Measured properties

La1.85Sr0.15CuO4 (orthorhombic, Cmca setting, b is the long axis, 60 K) was studied experimentally, and its unit cell equals a = 5.325 Å, b = 13.184 Å, c = 5.355 Å.
As measured, Am (Fm-3m, α, fcc, above 769 C) is found to have a unit cell of a = 4.894 Å.
As measured, Sn6Bi2Se9 (orthorhombic) is found to have a unit cell of a = 4.206 Å, b = 13.903 Å, c = 32.12 Å.
As measured, Mg2NiH4 (low-temperature monoclinic) is found to have a unit cell of a = 14.343 Å, b = 6.404 Å, c = 6.483 Å.